Reported measurements

In the laboratory, Pu (Fddd, γ, for Pu-Pu, 508 K) shows a bond length of 3.026 Å.
According to lab measurements, LiFePO4 (Pnma, triphylite, average Fe-O bond length, for Fe-O) has a bond length of 2.157 Å.